| compound | formation enthalpy [kJ/mol], experimental |
|---|---|
| FeS2 | -174.89 |
| Nd2S3 (orthorhombic, 298 K) | -1191 |
| LaNi2Cu3 (298 K) | -107.5 |
| NiS | -82 |
| ZrH1.98 | -161.1 |
| AlB12 (tetragonal) | -201 |
| Al(OH)3 (trigonal, 298.15 K) | -1290 |
| Mg2Pb | -53 |
| Tl2S (anti-CdI2 type) | -97 |
| CuFeS2 | -176.98 |
| P2S3 | -80 |
| PdCl2(NH3)4 (298 K) | -686 |